## Ba (3p1/2, for Ba)
Lab-measured results
core-level binding energy: 1137 eV

## Pr (3p3/2, for Pr)
Lab-measured results
core-level binding energy: 1243 eV

## Ti (3s, for Ti)
Lab-measured results
core-level binding energy: 58.4 eV

## SrO (Sr 4p, for Sr)
Lab-measured results
core-level binding energy: 21.8 eV